Measured properties

- MnF3 (monoclinic): Néel temperature (measured) 43 K
- Fe2O3 (β): Néel temperature (measured) 107 K
- YBa2Cu2.8Co0.2O6.45 (powder, Cu2 plane-site ordering): Néel temperature (measured) 415 K
- CoCl2(H2O)6: Néel temperature (measured) 2.3 K
- Au2Mn (approximate value): Néel temperature (measured) 360 K
- NiCrO4: Néel temperature (measured) 23 K
- UN: Néel temperature (measured) 50 K
- Ce3TiBi5: Néel temperature (measured) 5 K
- Sm (ordering on cubic sites): Néel temperature (measured) 14 K
- UN (polycrystal, plasma-melted, about 800 ppm oxygen): Néel temperature (measured) 52 K
- Sr2NiWO6: Néel temperature (measured) 53 K
- Fe (Fm-3m, γ (fcc), coherent precipitates in Cu matrix, approximate value): Néel temperature (measured) 20 K
- YbNi3Al9 (R32, ErNi3Al9 type, approximate, minimum in second derivative of resistivity): Néel temperature (measured) 3.2 K
- ZnCr2Se4 (Fd-3m, spinel, helical order): Néel temperature (measured) 20 K
- TbCoSn: Néel temperature (measured) 20 K
- VI2 (P-3m1, CdI2 type): Néel temperature (measured) 15 K
- Fe0.552Mg0.448Cl2: Néel temperature (measured) 8.5 K
- Dy1.2Mo6S8 (rhombohedral): Néel temperature (measured) 0.4 K
- Ni3V2O8 (orthorhombic, kagome staircase): Néel temperature (measured) 9.8 K
- Mn0.5Co0.5O: Néel temperature (measured) 210 K
- KCoF3 (perovskite): Néel temperature (measured) 110 K
- YbMo6S8 (Chevrel phase): Néel temperature (measured) 2.8 K
- TbMn2Si2 (Mn sublattice): Néel temperature (measured) 550 K
- PrCo2Ge2 (longitudinal spin wave order): Néel temperature (measured) 28 K